Measured properties

- Ni2SiO4 (at 589 nm, orthorhombic, greatest principal value): refractive index (lab-measured) 2.019
- AgNO3 (at 589 nm, greatest principal value, 298 K): refractive index (lab-measured) 1.788
- As2O3 (at 589 nm, arsenolite): refractive index (lab-measured) 1.755
- Bi4(GeO4)3 (emission peak 480 nm): refractive index (lab-measured) 2.15
- AlPO4(H2O)2 (at 589 nm, metavariscite, small grains, middle principal value): refractive index (lab-measured) 1.561
- MgAlBO4 (at 589 nm, sinhalite, natural, Sri Lanka, greatest principal value): refractive index (lab-measured) 1.706
- Cs4Ca(VO3)6(H2O)2 (at 589 nm, orthorhombic, middle principal value): refractive index (lab-measured) 1.745
- TiO2 (film, at 550 nm, reactively evaporated from fresh TiO, W boat, substrate 400 C, <0.2 wt% WO3): refractive index (lab-measured) 2.54
- FeSO4(H2O)4 (at 589 nm): refractive index (lab-measured) 1.533
- SbTaO4 (at 589 nm, stibiotantalite, greatest principal value): refractive index (lab-measured) 2.46
- PbSiO3 (at 589 nm, monoclinic, middle principal value): refractive index (lab-measured) 1.961
- ZnO (film, at 632.8 nm, polycrystalline, c-axis normal to film): refractive index (lab-measured) 1.9732
- NaY(CO3)2(H2O)6 (at 589 nm, middle principal value): refractive index (lab-measured) 1.498
- Te (at 10600 nm, along c, 293 K): refractive index (lab-measured) 6.25
- MgAl2O4 (spinel, gemstone): refractive index (lab-measured) 1.712
- Ta2O5 (film, sol-gel film): refractive index (lab-measured) 1.98
- Na2Sr2Al2PO4F9 (P21/c, at 589 nm, bøggildite, middle principal value): refractive index (lab-measured) 1.466
- Si (mean over 1.1-6.5 um range): refractive index (lab-measured) 3.5
- Be3Al2(SiO3)6 (at 590 nm, beryl, along c): refractive index (lab-measured) 1.557
- KH2PO4 (I-42d, at 404.7 nm, tetragonal, along c): refractive index (lab-measured) 1.4793
- AsS (at 630 nm, realgar, middle principal value, 298 K): refractive index (lab-measured) 2.634
- Mg1.692Fe0.308SiO4 (Pnma, at 589 nm, olivine, natural crystal, Fe includes minor Mn, least principal value): refractive index (lab-measured) 1.6649
- InAs (at 1060 nm, 298 K): refractive index (lab-measured) 3.6
- K3Na(SO4)2 (at 589 nm, glaserite, along c): refractive index (lab-measured) 1.4996